Q: What thermal conductivity has been measured for W (1200 K)?
A: 113 W/(m K).

Q: What thermal conductivity has been measured for Y0.16Zr0.84O1.92 (polycrystal, cubic, approximate, for temperatures up to 1073 K)?
A: 2.4 W/(m K).

Q: What thermal conductivity has been measured for SiC (1148 K)?
A: 42 W/(m K).

Task: give the experimental result for H2O (ice).
Answer: thermal conductivity 2.34 W/(m K)

Task: give the experimental result for Tl2GeTe3 (Tl2SnTe3 type, lattice part, 298 K).
Answer: thermal conductivity 0.29 W/(m K)

Task: give the experimental result for SiC (ceramic, hot-pressed, porosity below 1%).
Answer: thermal conductivity 65 W/(m K)

Q: What thermal conductivity has been measured for C (diamond, type IIa, 200 K)?
A: 4500 W/(m K).

Task: give the experimental result for W (273 K).
Answer: thermal conductivity 177 W/(m K)

Task: give the experimental result for Fe (300 K).
Answer: thermal conductivity 80 W/(m K)

Task: give the experimental result for Si3N4 (ceramic, 373 K).
Answer: thermal conductivity 10.9 W/(m K)

Q: What thermal conductivity has been measured for Sb (rhombohedral)?
A: 21 W/(m K).

Task: give the experimental result for (Sm0.25Eu0.25Gd0.25Yb0.25)2(Ti0.25Sn0.25Hf0.25Zr0.25)2O7.
Answer: thermal conductivity 1.45 W/(m K)

Task: give the experimental result for Fe (commercially pure iron).
Answer: thermal conductivity 73.269 W/(m K)

Q: What thermal conductivity has been measured for Ti (P63/mmc, polycrystal, α (hcp), commercially pure grade 2, about 99.2% Ti)?
A: 16.4 W/(m K).

Q: What thermal conductivity has been measured for Ba2NaNb5O15 (298 K)?
A: 3.4 W/(m K).

Task: give the experimental result for Be (P63/mmc, hcp, 273 K).
Answer: thermal conductivity 184 W/(m K)